Measured properties

- SrGa0.5Nb0.5O3 (perovskite, cubic or pseudocubic cell): unit cell (lab-measured) a = 3.95 Å
- Ca4Al6O12(SO4) (ye'elimite orthorhombic): unit cell (lab-measured) a = 13.03 Å, b = 13.04 Å, c = 9.16 Å
- KAlSi3O8 (triclinic K-feldspar, diagenetic, natural): unit cell (lab-measured) a = 8.57 Å
- Eu1.2Mo6S8 (ceramic, Chevrel phase): unit cell (lab-measured) a = 9.16 Å, c = 11.52 Å
- Gd1.30Sr1.70Cu2O5.65 (orthorhombic): unit cell (lab-measured) a = 3.74 Å, b = 11.35 Å, c = 20.05 Å
- Ca5(PO4)3(OH) (hydroxylapatite, synthetic): unit cell (lab-measured) c = 6.88 Å
- Ti0.50N0.48O0.02 (cubic): unit cell (lab-measured) a = 4.24 Å
- ThC (cubic): unit cell (lab-measured) a = 5.35 Å
- AlP (300 K): unit cell (lab-measured) a = 5.46 Å
- Cu5FeS4 (bornite, low-temperature tetragonal form): unit cell (lab-measured) a = 10.94 Å, c = 21.88 Å
- InSb (F-43m, powder, sphalerite, 293 K): unit cell (lab-measured) a = 6.48 Å
- TaBr4 (powder, orthorhombic cell, Z = 4): unit cell (lab-measured) b = 9.3 Å, c = 7.21 Å
- Ru(SO3H)2(NH3)4 (trans isomer): unit cell (lab-measured) a = 6.19 Å, b = 7.02 Å, c = 10.69 Å
- Ta3Sn (Pm-3n, polycrystal, beta-W type): unit cell (lab-measured) a = 5.28 Å
- Cs2PrO3 (Cs2PbO3 type): unit cell (lab-measured) a = 11.47 Å, b = 7.72 Å, c = 6.43 Å
- Mn (δ, 1407 K): unit cell (lab-measured) a = 3.08 Å
- Nb2C (ζ, oP12): unit cell (lab-measured) a = 10.92 Å, b = 3.09 Å, c = 4.97 Å
- BaAl2Si2O8 (β-hexacelsian): unit cell (lab-measured) c = 7.8 Å
- K2ZrSi2O7 (monoclinic, c axis unique setting): unit cell (lab-measured) a = 9.54 Å, b = 14.26 Å, c = 5.6 Å
- Hg4SiS6 (monoclinic): unit cell (lab-measured) c = 12.28 Å
- H2Pt(OH)6: unit cell (lab-measured) a = 8.46 Å, b = 7.18 Å, c = 7.43 Å
- Rb3Bi (P63/mmc, Na3As type, phase stable below 503 K): unit cell (lab-measured) a = 6.42 Å, c = 11.46 Å
- NiSbS (cubic, same type as NiAsS): unit cell (lab-measured) a = 5.92 Å
- Na2Ti(S2O7)3 (P-3): unit cell (lab-measured) a = 15.34 Å, c = 13.03 Å
- Na5Cr3F14 (α, orthorhombic, 298 K): unit cell (lab-measured) a = 10.49 Å, b = 10.19 Å, c = 10.21 Å
- Lu3Fe5O12 (Ia-3d, garnet): unit cell (lab-measured) a = 12.28 Å
- BaGe3O6(OH)2: unit cell (lab-measured) a = 12.7 Å, b = 4.9 Å, c = 9.42 Å
- Fe1.5Cr0.5Nb (P63/mmc, powder, C14): unit cell (lab-measured) a = 4.86 Å, c = 7.95 Å
- Al2Cu (θ, tetragonal): unit cell (lab-measured) a = 6.06 Å, c = 4.87 Å
- MgUO2(SO4)2(H2O)11: unit cell (lab-measured) a = 11.33 Å, b = 7.71 Å, c = 21.71 Å
- ZrSiO4 (zircon): unit cell (lab-measured) a = 6.61 Å, c = 5.98 Å
- Ba12In3Mn9O34.5 (R-3m, 12R): unit cell (lab-measured) a = 5.74 Å, c = 28.24 Å